Values from experiment

formula & method & static permittivity \\
\hline
KI (at 1 MHz) & experiment & 4.94 \\
SiO2 (amorphous, film, sol-gel film densified at 1000 C in vacuum) & experiment & 3.8 \\
Hf0.008Zr0.992TiO4 (ceramic, low-temperature form, at 50.12 kHz, 98% dense) & experiment & 40.3 \\
Si3N4 (ceramic, pressureless sintered, typical value) & experiment & 7.9 \\